[experimental] Ba: heat of fusion = 7.1 kJ/mol
[experimental] Eu: heat of fusion = 9.205 kJ/mol
[experimental] RbCl: heat of fusion = 24.4 kJ/mol
[experimental] CrO3: heat of fusion = 14 kJ/mol
[experimental] Eu: heat of fusion = 9.221 kJ/mol
[experimental] InCl2: heat of fusion = 14.65 kJ/mol
[experimental] MoO3: heat of fusion = 48.91 kJ/mol
[experimental] Al (fcc): heat of fusion = 10.46 kJ/mol
[experimental] LiNO3: heat of fusion = 26.7 kJ/mol
[experimental] Zr (β): heat of fusion = 20.92 kJ/mol
[experimental] Ne (cubic): heat of fusion = 0.34 kJ/mol
[experimental] HNO3 (solid): heat of fusion = 10 kJ/mol
[experimental] Rb (Im-3m, bcc): heat of fusion = 2.181 kJ/mol
[experimental] NF3 (solid): heat of fusion = 0.4 kJ/mol
[experimental] CdSO4 (orthorhombic): heat of fusion = 20.084 kJ/mol
[experimental] Ar (Fm-3m, fcc): heat of fusion = 1.17 kJ/mol
[experimental] H2SeO4: heat of fusion = 14.43 kJ/mol
[experimental] CaI2: heat of fusion = 41.8 kJ/mol
[experimental] Al (99.99% purity): heat of fusion = 10.47 kJ/mol
[experimental] In: heat of fusion = 3.264 kJ/mol
[experimental] SnS: heat of fusion = 31.6 kJ/mol
[experimental] Ga (α): heat of fusion = 5.59 kJ/mol
[experimental] BeAl2O4 (Pnma, chrysoberyl): heat of fusion = 176 kJ/mol
[experimental] Fe: heat of fusion = 15.06 kJ/mol